- Mo (heat of sublimation to atoms): cohesive energy (measured) 6.8 eV per atom
- Os (P63/mmc, hcp): cohesive energy (measured) 8.2 eV per atom
- Ti (sublimation heat at 25 °C, 298 K): cohesive energy (measured) 4.9 eV per atom
- AlN (P63mc, wurtzite): cohesive energy (measured) 5.8 eV per atom
- Mo (Im-3m, bcc, sublimation enthalpy at 298 K, 298 K): cohesive energy (measured) 6.8 eV per atom
- Pb (Fm-3m, fcc): cohesive energy (measured) 2 eV per atom
- Ca (sublimation energy): cohesive energy (measured) 1.8 eV per atom
- Np (standard sublimation enthalpy): cohesive energy (measured) 4.9 eV per atom
- NiCl2: cohesive energy (measured) 3.3 eV per atom
- Sm2O3 (cubic, atomization enthalpy at 298 K, 298 K): cohesive energy (measured) 6.2 eV per atom
- FeO (Fm-3m, B1): cohesive energy (measured) 4.8 eV per atom
- UO2 (0 K): cohesive energy (measured) 7.2 eV per atom